Values from experiment

As measured, CaFe4O7 (stabilized with 3.0 mole-% Gd2O3, from ferromagnetic resonance study) is found to have a saturation magnetisation of 0.13 T.
Y1.1Sm0.3Lu0.7Ca0.9Fe4.1Ge0.9O12 (Ia-3d, film, garnet) was studied experimentally, and its saturation magnetisation equals 0.033 T.
Y3Fe4.35Sc0.65O12 (garnet, 300 K) was studied experimentally, and its saturation magnetisation equals 0.15 T.
Co (literature value) was studied experimentally, and its saturation magnetisation equals 1.8 T.
Y3Ga0.6Fe4.4O12 (Ia-3d, garnet, 293 K) was studied experimentally, and its saturation magnetisation equals 0.085 T.
As measured, MnFe2O4 (spinel, 0 K) is found to have a saturation magnetisation of 0.7 T.
Ni0.48Fe0.52 (293 K) was studied experimentally, and its saturation magnetisation equals 1.5 T.
Fe2O3 (R-3c, hematite, weak spontaneous moment of canted antiferromagnet, above -25 C, in the basal plane) was studied experimentally, and its saturation magnetisation equals 0.0028 T.
As measured, Co70Fe5Si15B10 (amorphous, saturation induction Bs, 298 K) is found to have a saturation magnetisation of 0.84 T.
Cu0.4Mn0.6Fe2O4 (ceramic) was studied experimentally, and its saturation magnetisation equals 0.29 T.
As measured, Ni0.795Fe0.180Mo0.025 (4-79 Permalloy, 4 wt% Mo, 79 wt% Ni, typical value) is found to have a saturation magnetisation of 0.8 T.
As measured, Fe (99.9% pure, 300 K) is found to have a saturation magnetisation of 2.2 T.
As measured, Fe0.532Ni0.468 (fcc, 48 wt% Ni) is found to have a saturation magnetisation of 1.6 T.
Cu2MnIn (low temperature, T to 0 K) was studied experimentally, and its saturation magnetisation equals 0.77 T.
MnAl was studied experimentally, and its saturation magnetisation equals 0.73 T.
As measured, MgFe2O4 (spinel, depends on heat treatment, 0 K) is found to have a saturation magnetisation of 0.18 T.